Measured properties

Experiments find that Ca2Fe3(AsO4)3O2(H2O)3 (at 589 nm, arseniosiderite, in the basal plane) has a refractive index of 1.87.
Experiments find that Mg(AsO3OH)(H2O)4 (Pbca, at 589 nm, brassite, middle principal value) has a refractive index of 1.546.
Experiment gives SbI3 (at 671 nm, along c) a refractive index of 2.36.
Experiment gives Ca2Ni(AsO4)2(H2O)2 (at 589 nm, greatest principal value) a refractive index of 1.735.
Experiment gives Na (at 590 nm) a refractive index of 0.03.
Experiments find that BaB2O4 (β, along c) has a refractive index of 1.54.
Experiment gives Ca4Al2O6(NO3)2(H2O)10 (at 589 nm, hexagonal, in the basal plane) a refractive index of 1.502.
Experiments find that GaSb (at 633 nm) has a refractive index of 5.24.
Experiments find that Ba2NaNb5O15 (middle principal value) has a refractive index of 2.2571.
Experiment gives C (at 589 nm, graphite) a refractive index of 2.5.
Experiments find that LiAlFPO4 (at 589 nm, amblygonite, single listed index) has a refractive index of 1.6.
Experiments find that Na2SO4 (thenardite, blue light, middle principal value) has a refractive index of 1.483.
Experiments find that Na2HAsO4(H2O)7 (at 535 nm, middle principal value) has a refractive index of 1.4689.
Experiment gives NaAlSi2O6 (polycrystal, at 589 nm, jadeite, jade) a refractive index of 1.66.
Experiments find that Sb2O3 (at 589 nm, least principal value) has a refractive index of 2.18.
Experiment gives CaF2 (Fm-3m, fluorite, mean visible light, rounded) a refractive index of 1.44.